Measured properties

compound, source, magnetic order
NiSnF6(H2O)6, experimental, ferromagnetic